Values from experiment

Task: give the experimental result for NH4Cl (Fm-3m, β, rock salt, near transition point, 184.3 C).
Answer: unit cell a = 6.53 Å

Q: What unit cell has been measured for Rb0.48Cr2F6 (hexagonal tungsten bronze type)?
A: a = 7.291 Å, c = 7.421 Å.

Q: What unit cell has been measured for CoMnGaO4 (Fd-3m, spinel)?
A: a = 8.33 Å.

Q: What unit cell has been measured for PrCrO3 (GdFeO3 type)?
A: a = 5.44 Å.

Q: What unit cell has been measured for FePb3Sn4Sb2S14 (cylindrite, pseudo-hexagonal slab of incommensurate triclinic layer structure)?
A: a = 11.71 Å, b = 3.67 Å, c = 6.32 Å.

Task: give the experimental result for CoVSb (F-43m, C1_b half-Heusler, 298 K).
Answer: unit cell a = 5.801 Å

Q: What unit cell has been measured for La2NiGe3 (P6/mmm, polycrystal, AlB2-derived hexagonal, 298 K)?
A: a = 4.188 Å, c = 4.339 Å.

Task: give the experimental result for LaP (Fm-3m, B1).
Answer: unit cell a = 6.035 Å